Measured properties

OsO3F2 | lab-measured | melting point 171 °C
Na2GeO3(H2O)7 | lab-measured | melting point 83 °C
LiAlO2 (P41212, γ, congruent, approximate) | lab-measured | melting point 1700 °C
MoC (incongruent) | lab-measured | melting point 2677 °C
Tl (rounded to nearest 10 C) | lab-measured | melting point 300 °C
NbSi2 | lab-measured | melting point 2000 °C
As2O3 | lab-measured | melting point 309 °C
Th(WO4)2 (incongruent (peritectic)) | lab-measured | melting point 1640 °C
KY(WO4)2 | lab-measured | melting point 1050 °C
KClO3 | lab-measured | melting point 368 °C
Tl4SnTe3 (tetragonal) | lab-measured | melting point 554 °C
ICl (α) | lab-measured | melting point 27.2 °C
Al2O3 (R-3c, corundum) | lab-measured | melting point 2070 °C
WC | lab-measured | melting point 2776 °C
SnBr4 | lab-measured | melting point 30 °C
Rb4Cu16I7Cl13 (cubic) | lab-measured | melting point 234 °C